GaSb (298 K) by measurement -> elastic constant C44 43 GPa
Zn (298 K) by measurement -> elastic constant C44 38 GPa
AgGaS2 (tetragonal, 298 K) by measurement -> elastic constant C44 24 GPa
Si0.50Ge0.50 (film, 80 Å film on Si(100), fitted, 298 K) by measurement -> elastic constant C44 67 GPa
H2O (hexagonal ice) by measurement -> elastic constant C44 3 GPa
Ni (adiabatic, 300 K) by measurement -> elastic constant C44 124 GPa
(ZrO2)0.9(Y2O3)0.1 (cubic) by measurement -> elastic constant C44 58 GPa
InAs (300 K) by measurement -> elastic constant C44 40 GPa